As measured, V (calciothermic, impure: 0.08 wt% O, 0.04 wt% N, 0.05 wt% C) is found to have a Vickers hardness of 150 kgf/mm².

Pu5Ru3 was studied experimentally, and its Vickers hardness equals 250 kgf/mm².

As measured, Sn is found to have a Vickers hardness of 4 kgf/mm².

AlN (hexagonal, microhardness) was studied experimentally, and its Vickers hardness equals 1230 kgf/mm².